Experimental results

compound, source, standard entropy [J/(mol K)]
"FeS2 (pyrite, 298 K)", measured, 52.9